Experimental results

Q: What Debye temperature has been measured for MoS2 (measured at about half the Debye temperature)?
A: 290 K.

Q: What Debye temperature has been measured for Ti (from data between half the Debye temperature and the Debye temperature, calorimetric)?
A: 355 K.

Task: give the experimental result for Ti0.7163Cr0.2837 (Im-3m, β (bcc), from VRH-averaged elastic constants, brine quenched, elastic).
Answer: Debye temperature 377 K

Q: What Debye temperature has been measured for Au (best overall fit to heat capacity data, calorimetric)?
A: 165 K.